Measured properties

In the laboratory, NaBiO3 shows a band gap of 2.6 eV.
In the laboratory, SrHfO3 (Pm-3m, cubic perovskite) shows a band gap of 6.1 eV.
In the laboratory, HgTlS2 (photoconductivity maximum, 300 K) shows a band gap of 1.2 eV.
In the laboratory, Se (trigonal, 300 K) shows a band gap of 1.8 eV.
According to lab measurements, PbSe (direct, 300 K) has a band gap of 0.3 eV.
In the laboratory, Cu(In0.75Ga0.25)(Se0.73S0.27)2 (film) shows a band gap of 1.2 eV.
In the laboratory, AgF (Fm-3m, rocksalt, indirect) shows a band gap of 2.8 eV.
In the laboratory, PbI2 (2H) shows a band gap of 2.5 eV.